composition & method & Debye temperature [K] \\
\hline
CaRuO3 (from low-temperature T^3 term, 3 to 10 K, calorimetric) & experiment & 370 \\
Fe (from liquid-helium-range heat capacity, calorimetric) & experiment & 467 \\
Yb (low temperature limit) & experiment & 120 \\
CsF (Fm-3m, NaCl structure, from measured elastic constants, elastic) & experiment & 157 \\
Mg2SiO4 (Pnma, forsterite, calorimetric) & experiment & 900 \\
V0.95Fe0.05O2 (from heat capacity at 50-100 K, calorimetric) & experiment & 800 \\
In (elastic, 0 K) & experiment & 111 \\
Hg0.968Cd0.032Te (Te ions only, from mean square displacements, diffraction) & experiment & 130 \\